Laboratory data

formula	bond length (measured) [Å]
Ni12P5 (tI34, for Ni-P)	2.21
La1.7Bi0.3CoMnO6 (double perovskite, mean over mixed Mn/Co site octahedron, for Mn-O, 298 K)	1.986
EuErCuS3 (Pnma, Eu2CuS3 type, average over coordination polyhedron, for Cu-S)	2.35
Ga (Cmce, α-Ga, for Ga-Ga, 298 K)	2.47